Ag2S (interdiffusion, about 5 mol% concentration difference, for Cu, 493 to 991 K) by measurement -> activation energy of diffusion 0.137 eV
Si (intrinsic, steady-state, for P) by measurement -> activation energy of diffusion 3.6 eV
Si (intrinsic, for Al) by measurement -> activation energy of diffusion 3 eV
PbSe (for Cu, 366 to 793 K) by measurement -> activation energy of diffusion 0.31 eV
InP (for In, 1167 to 1193 K) by measurement -> activation energy of diffusion 3.85 eV
Ni (dilute solution, for Cu, 1273 to 1373 K) by measurement -> activation energy of diffusion 2.67 eV
GaAs (for Cd, 1173 to 1373 K) by measurement -> activation energy of diffusion 2.8 eV
Zr (same parameters used for Zircaloy-2 and -4, for H, 473 to 973 K) by measurement -> activation energy of diffusion 0.46 eV
GaP (from A face, for Au) by measurement -> activation energy of diffusion 2.5 eV
C (graphite, Li in highly oriented pyrolytic graphite electrode, high temperatures, for Li) by measurement -> activation energy of diffusion 0.35 eV
GaAs (implanted Mg, for Mg) by measurement -> activation energy of diffusion 1.87 eV
ZnS (F-43m, zincblende, 0.5 atm S2, slightly disordered zincblende, for S, 1013 to 1373 K) by measurement -> activation energy of diffusion 2.2 eV
Fe (α, for H) by measurement -> activation energy of diffusion 0.08 eV
Ge (self-diffusion, vacancy-dominated, for Ge) by measurement -> activation energy of diffusion 3.09 eV
CdS (for Cu, 293 to 473 K) by measurement -> activation energy of diffusion 0.72 eV
Si0.88Ge0.12 (film, relaxed MBE layer, for B, 1073 to 1198 K) by measurement -> activation energy of diffusion 3.3 eV
Fe (Im-3m, α (bcc), for N) by measurement -> activation energy of diffusion 0.79805 eV
Pb (for Pb) by measurement -> activation energy of diffusion 1.055 eV
Si (neutral vacancy component, for As) by measurement -> activation energy of diffusion 3.44 eV
Si (migration energy of interstitial metal, for Cu) by measurement -> activation energy of diffusion 0.2 eV
NaAlSi3O8 (for Na, 473 to 873 K) by measurement -> activation energy of diffusion 0.82 eV
ZnS (P63mc, powder, wurtzite, reagent grade powder, 0.11 atm Zn vapor; crushed crystals differed markedly, for Zn, 993 to 1233 K) by measurement -> activation energy of diffusion 2.7 eV
TiC (for Nb) by measurement -> activation energy of diffusion 3.6426 eV
Ge (above 750 C, for Cu) by measurement -> activation energy of diffusion 0.1778 eV
Lu (hcp, dilute limit, for H) by measurement -> activation energy of diffusion 0.57 eV
NaCl (extrinsic, low-temperature range, for Na) by measurement -> activation energy of diffusion 0.768 eV
Si (singly negative vacancy term, scales n/ni, for P) by measurement -> activation energy of diffusion 4 eV
LiTaO3 (Y-cut, for Zn) by measurement -> activation energy of diffusion 1.69 eV
CsBr (Pm-3m, CsCl structure, for Br, 688 to 803 K) by measurement -> activation energy of diffusion 1.42 eV
Ta (Im-3m, bcc, for Ta) by measurement -> activation energy of diffusion 4.1 eV
Yb (γ (bcc), for Yb) by measurement -> activation energy of diffusion 1.255 eV
Si (neutral defect component, equilibrium, for Al) by measurement -> activation energy of diffusion 3.41 eV